CeInAu (P-62m, powder, Fe2P type) by measurement -> unit cell a = 7.691 Å
CaCe2(CO3)3F2 (parisite, natural mineral with mixed rare earths, from subcell) by measurement -> unit cell a = 7.09 Å, c = 83.88 Å
BiB3O6 by measurement -> unit cell a = 7.116 Å, b = 4.993 Å
Ca2MgSi2O7 (P-421m, akermanite) by measurement -> unit cell a = 7.835 Å, c = 5.009 Å
Hg3Pb16Sb18S46 (marrucciite, monoclinic) by measurement -> unit cell a = 48.077 Å
Yb (Fm-3m, α, fcc) by measurement -> unit cell a = 5.486 Å
Cr2O3 (R-3c, corundum) by measurement -> unit cell a = 4.96 Å, c = 13.59 Å
Cu2NiGeSe4 (P-42m, zincblende-like, pseudocubic, 300 K) by measurement -> unit cell a = 5.581 Å, c = 5.5 Å